Experimental results

InP (cubic, p-type) by measurement -> electron affinity 4.38 eV
GaN (hexagonal) by measurement -> electron affinity 4.11 eV
GaN ((0001) face, n-type, residual surface oxygen and carbon) by measurement -> electron affinity 3.3 eV
Ar (solid, from electron ground-state energy V0 relative to vacuum, 6 K) by measurement -> electron affinity -0.3 eV
SrTiO3 (perovskite, Nb-doped, n-type, approximate) by measurement -> electron affinity 3.9 eV
C (diamond, hydrogen-terminated surface) by measurement -> electron affinity -1.2 eV
InP by measurement -> electron affinity 4.48 eV
GaSb (F-43m, zincblende, 300 K) by measurement -> electron affinity 4.03 eV
CdS by measurement -> electron affinity 4.79 eV
GaAs (rounded to two digits, 298 K) by measurement -> electron affinity 4 eV
C (Fd-3m, (001) face, diamond, hydrogen removed by high-temperature heating) by measurement -> electron affinity 1.31 eV
Ar (solid) by measurement -> electron affinity -0.4 eV
Ne (solid, from V0 = gap minus photoemission threshold, 4 K) by measurement -> electron affinity -1.3 eV
MnO2 (β, pyrolytic, n-type, high vacuum after heat treatment) by measurement -> electron affinity 5.29 eV
Ar (solid, from V0 = gap minus photoemission threshold, 6 K) by measurement -> electron affinity -0.4 eV
In2O3 (Sn-doped) by measurement -> electron affinity 4.5 eV